formula	linear thermal expansion coefficient (measured) [10⁻⁶/K]
Er0.7Sr0.3NiO3 (ceramic, orthorhombic, oxygen-deficient, near orthorhombic to rhombohedral transformation, 655 to 780 K)	-39
ThO2 (mean over range, 298 to 1273 K)	9.2
WC (along c)	3.9
Nb3Ge (Pm-3n, A15, 293 K)	6.7
Al (99.992% Al (AA 1199))	23.6
Ca0.98Mn0.87Mg0.10Zn0.05SiO4 (olivine, mean over high-temperature range, along a)	8.7
Cu (298 to 473 K)	17.2
SiO2 (faujasite, 298 K)	-4.2
Cu (polycrystal, rolled, 99.9% Cu, 293 to 773 K)	18.6
Ca2Al2FeSi3O12(OH) (epidote, from principal values, along c, 298 K)	10.1
PuO2 (298 K)	6.8
AlN (298 to 773 K)	4.84
Ga (mean linear, 273 to 373 K)	18.3
AgGaSe2 (300 K)	7.1
Os (powder, hexagonal, along c, 323 K)	5.9
B4.3C (873 K)	4.5
Mg (273 to 373 K)	27.3
Mg(PO3)2 (amorphous, glass, below glass transition, heated at 5 K/min)	7.5
MoB2 (P6/mmm, AlB2 type)	7.7
SiC (ceramic, 291 to 1255 K)	3.96
Be (standard conditions)	11.3
ThO2 (773 K)	9
SiC (beta, 500 K)	3.92
Cr2(MoO4)3 (orthorhombic Sc2(WO4)3 type, along c, 673 to 973 K)	-1.54
Pt (fcc)	8.82
Mn0.055Ag0.945 (293 K)	17.26
SiO2 (amorphous, fused silica, mean coefficient, linear fit to length data, 373 to 1273 K)	0.55
La1.7Bi0.3Mo2O9 (ceramic, 373 to 1073 K)	16
Cd (hcp, 298 K)	31.5
Lu2W3O12 (along a, 473 to 1073 K)	-9.7
PbS (647.8 K)	22.36
Mg2SiO4 (forsterite, axis labelled Y, along Y, 293 to 873 K)	12